The bandgap of Ba2BiInS5 (1.55 eV) is narrower than that of CuY3GeS7 (2.12 eV).